As measured, Sn (298 K) is found to have a density of 7360 kg/m³.
As measured, PbMoO4 (scheelite, 298 K) is found to have a density of 6950 kg/m³.
Pb3O(CO3)2 (P1, 293 K) was studied experimentally, and its density equals 5910 kg/m³.
As measured, H2O (P63/mmc, ice Ih, 73 K) is found to have a density of 933 kg/m³.
As measured, PbO2 (298 K) is found to have a density of 9640 kg/m³.
Cu (100 K) was studied experimentally, and its density equals 9010 kg/m³.
As measured, H2O (ice, 263 K) is found to have a density of 918 kg/m³.
As measured, Fe (99.0% Fe, 298 K) is found to have a density of 7870 kg/m³.